Values from experiment

composition, source, Néel temperature [K]
"CeAuSb2 (P4/nmm, B = 0.01 T along c)", measured, 5.6
Nd0.4Y0.6MnO3 (polycrystal), measured, 49
CaFeO3 (perovskite), measured, 115
"Sr2CoOsO6 (double perovskite, lower transition, Co spins fully order)", measured, 70
MnS, measured, 140
Fe3(PO4)2(H2O)8, measured, 8.8
"MnS (P63mc, wurtzite)", measured, 110
"Mn5(OH)4(VO4)2 (C2/m, reppiaite, canted antiferromagnetic ordering)", measured, 57
K2CoF4, measured, 108
"CeOs4Sb12 (skutterudite, zero field, SDW-like order)", measured, 0.9
"DyCr6Al6 (I4/mmm, ThMn12 type)", measured, 20
V0.1Cr0.9N, measured, 225
"NpSn3 (Pm-3m, AuCu3 type)", measured, 9
"MnGa2S4 (Pna21, beta, orthorhombic)", measured, 11
"SmFeAsO (ZrCuSiAs type, Fe spin-density-wave ordering)", measured, 140
"GdS (Fm-3m, NaCl type)", measured, 47
MnF2, measured, 67
KVF3 (perovskite), measured, 120
MnTe (approximate), measured, 310
La0.7Sr0.3FeO3, measured, 360
LuFeO3, measured, 622
"Sr2VO4 (I4/mmm, powder, K2NiF4 type)", measured, 8
Ag0.5Ga0.5Cr2S4 (approximate), measured, 10
"CuFeO2 (R-3m, polycrystal, delafossite, upper of two antiferromagnetic transitions (second at 11 K))", measured, 16